Experimental results

By experiment, one obtains for LaB6 (thermionic electron source) a work function of 2.4 eV.

By experiment, one obtains for Ag a work function of 4.25 eV.